Values from experiment

KMnF3 (for Mn-F) | experimental | bond length 2.1 Å
Ne (fcc, low temperature, for Ne-Ne) | experimental | bond length 3.13 Å
Ca(BO2)2 (Pbcn, middle of three B-O distances, for B-O) | experimental | bond length 1.3856 Å
Mn3SnC (cubic, low temperature, longer bonds, 0.67 of distribution, for Mn-Sn) | experimental | bond length 2.869 Å
RbCl (for Rb-Cl) | experimental | bond length 3.28 Å
Ni63Nb37 (amorphous, for Ni-Nb) | experimental | bond length 2.54 Å
V4O7 (Magnéli, triclinic metallic phase, V1-V3 sites, metallic phase, for V-V, 298 K) | experimental | bond length 2.97 Å
NaMnAs (P4/nmm, Cu2Sb type, for Mn-Mn) | experimental | bond length 2.97 Å
SbCl3 (three short bonds, for Sb-Cl) | experimental | bond length 2.36 Å
Rb2Pt(CN)4(H2O)1.5 (C2/c, intra-chain Pt-Pt stacking distance, for Pt-Pt) | experimental | bond length 3.421 Å
XeF4 (P21/c, monoclinic, for Xe-F) | experimental | bond length 1.92 Å
AlB2 (P6/mmm, hP3-AlB2 type, for B-B) | experimental | bond length 1.732 Å
S3N2O2 (terminal S (bonded to O) to N, within molecule, for S-N) | experimental | bond length 1.58 Å
Na6B18Se17 (C2/c, average, exocyclic, for B-Se, 293 K) | experimental | bond length 1.899 Å
Hg0.75Re0.25Sr2CaCu2O7 (in-plane bond of ReO6 octahedron, for Re-O) | experimental | bond length 1.883 Å
CaAl2(OH)2(H2O)Si2O7 (mean Si-O distance in the silicate tetrahedra, for Si-O) | experimental | bond length 1.633 Å
CsNb6Cl12O2 (mean, apical Cl bridging two clusters, for Nb-Cl) | experimental | bond length 2.609 Å
Te (for Te-Te) | experimental | bond length 2.835 Å
RbNiF3 (hexagonal BaTiO3 type, Rb(II) site, mean of 12 distances, for Rb-F) | experimental | bond length 2.9 Å
RuBr3 (Pmmn, within Ru2 pairs, for Ru-Ru) | experimental | bond length 2.73 Å
KB5O8(H2O)4 (mean over BO4 tetrahedra, for B-O) | experimental | bond length 1.477 Å
Yb (Fm-3m, fcc, for Yb-Yb, 298 K) | experimental | bond length 3.874 Å
Cs8Mo30Se32 (R-3, within Mo(5) triangle, for Mo-Mo) | experimental | bond length 2.674 Å
Ag3SCN(NO3)2 (P-1, shortest Ag-N distance, error about 0.1 A, for Ag-N) | experimental | bond length 2.08 Å